Reported measurements

In the laboratory, Al0.8Zn0.2 (polycrystal, for Zn, 621 to 783 K) shows an activation energy of diffusion of 109 kJ/mol. According to lab measurements, Nb (for W, 2175 to 2443 K) has an activation energy of diffusion of 653 kJ/mol. In the laboratory, Fe (Im-3m, α, bcc, for Fe) shows an activation energy of diffusion of 240 kJ/mol. According to lab measurements, Fe (Im-3m, bcc, for O) has an activation energy of diffusion of 86 kJ/mol. In the laboratory, Co (ε, 5 atm hydrogen, for H) shows an activation energy of diffusion of 57.8 kJ/mol. According to lab measurements, Fe (Im-3m, α, bcc, paramagnetic range, for Co) has an activation energy of diffusion of 257.1 kJ/mol. According to lab measurements, KAl3Si3O10(OH)2 (muscovite, for Ar) has an activation energy of diffusion of 183 kJ/mol. In the laboratory, Ni (fcc, for Ni) shows an activation energy of diffusion of 285.3 kJ/mol. According to lab measurements, Au (for Au, 603 to 866 K) has an activation energy of diffusion of 165 kJ/mol. According to lab measurements, V (bcc, for C) has an activation energy of diffusion of 114 kJ/mol. According to lab measurements, CaTiSiO5 (titanite, 4He, for He) has an activation energy of diffusion of 187 kJ/mol. In the laboratory, Fe0.9881Si0.0119 (polycrystal, for Nb, 1354 to 1474 K) shows an activation energy of diffusion of 270 kJ/mol. According to lab measurements, Fe (α, approximate value, for C) has an activation energy of diffusion of 84 kJ/mol. In the laboratory, Co (linear fit to slightly curved Arrhenius plot, for Co, 923 to 1743 K) shows an activation energy of diffusion of 304 kJ/mol. In the laboratory, Cu (for Au, 993 to 1350 K) shows an activation energy of diffusion of 206 kJ/mol. In the laboratory, Fe (Fm-3m, polycrystal, γ, for P, 1223 to 1573 K) shows an activation energy of diffusion of 193.4 kJ/mol.